- FeSi2 (P4/mmm, α): unit cell (measured) c = 5.13 Å
- LiCl (fcc, extrapolated from room temperature to static limit, zero-point motion removed, 0 K): unit cell (measured) a = 5.06 Å